When TaC (cubic, 298 K) is measured, the formation enthalpy is -143.1 kJ/mol.

Researchers measured Rb2O (298 K) and found that its formation enthalpy is -339 kJ/mol.

Researchers measured Ga2Se3 (cubic, 298 K) and found that its formation enthalpy is -408.8 kJ/mol.

Researchers measured ZnSe (α, 298.15 K) and found that its formation enthalpy is -176 kJ/mol.

When La2Te3O9 (298.15 K) is measured, the formation enthalpy is -2814.6 kJ/mol.

When CaAl2Si2O8 (anorthite, 298.15 K) is measured, the formation enthalpy is -4243 kJ/mol.

Researchers measured SiO2 (P42/mnm, stishovite, 298 K) and found that its formation enthalpy is -861.32 kJ/mol.

Researchers measured NaHSO4(H2O) (monoclinic, 298 K) and found that its formation enthalpy is -1420 kJ/mol.

When CaC2 (α, 298 K) is measured, the formation enthalpy is -59.02 kJ/mol.

When B (amorphous, relative to crystalline boron, 298.15 K) is measured, the formation enthalpy is 3.8 kJ/mol.

When OsCl3 (cubic, 298 K) is measured, the formation enthalpy is -191 kJ/mol.

Researchers measured TaC (298 K) and found that its formation enthalpy is -146.4 kJ/mol.

Researchers measured Mg2Ge (derived from thermodynamic data, 298 K) and found that its formation enthalpy is -115 kJ/mol.

When NaAlSi3O8 (albite, 298 K) is measured, the formation enthalpy is -3921 kJ/mol.

Researchers measured Dy2O3 and found that its formation enthalpy is -1860 kJ/mol.

When ScF3 (Pm-3m, ReO3 type, 298 K) is measured, the formation enthalpy is -1585.3 kJ/mol.

Researchers measured CaCl2(NH3)2 and found that its formation enthalpy is -1022 kJ/mol.

Researchers measured Er(NO3)3(H2O)6 (hexahydrate) and found that its formation enthalpy is -3014.2 kJ/mol.

When Sm2O3 (cubic, 298 K) is measured, the formation enthalpy is -1814.4 kJ/mol.

When CaMg(CO3)2 (dolomite, 298 K) is measured, the formation enthalpy is -2315 kJ/mol.

Researchers measured CaSO4(H2O)0.5 (α, 298 K) and found that its formation enthalpy is -1559.9 kJ/mol.

Researchers measured PbCrO4 (P21/c, crocoite, 298 K) and found that its formation enthalpy is -910.5 kJ/mol.

Researchers measured CdO (amorphous, 298 K) and found that its formation enthalpy is -238.6 kJ/mol.

Researchers measured (NH4)2SiF6 (trigonal) and found that its formation enthalpy is -2689 kJ/mol.

Researchers measured Ca3Al2O6 (298 K) and found that its formation enthalpy is -3584.9 kJ/mol.

When Pb3O4 is measured, the formation enthalpy is -730.7 kJ/mol.

Researchers measured RaSO4 (298.15 K) and found that its formation enthalpy is -1473 kJ/mol.

Researchers measured CdBr2 (298 K) and found that its formation enthalpy is -316.2 kJ/mol.

When VC (Fm-3m, NaCl type, 298 K) is measured, the formation enthalpy is -102 kJ/mol.

When KIO3 (298 K) is measured, the formation enthalpy is -508.4 kJ/mol.

When Ba(ClO4)2 (298.15 K) is measured, the formation enthalpy is -806.8 kJ/mol.

When NiS is measured, the formation enthalpy is -82 kJ/mol.